{"formula": "EuS (Fm-3m, cubic)", "source": "measured", "Debye temperature [K]": 262}
{"formula": "Tb (α', value at 0 K, calorimetric)", "source": "measured", "Debye temperature [K]": 169.6}
{"formula": "Pt (from about half the Debye temperature up to it, calorimetric)", "source": "measured", "Debye temperature [K]": 225}
{"formula": "MgO (approximate value, calorimetric)", "source": "measured", "Debye temperature [K]": 773}
{"formula": "W (high-temperature value, from about a third of theta to theta, resistivity)", "source": "measured", "Debye temperature [K]": 333}
{"formula": "Li (mostly from very low temperature heat capacity, calorimetric)", "source": "measured", "Debye temperature [K]": 344}
{"formula": "SiO2 (stishovite, from room-temperature elastic moduli, elastic, 298 K)", "source": "measured", "Debye temperature [K]": 1217}
{"formula": "CaWO4", "source": "measured", "Debye temperature [K]": 355}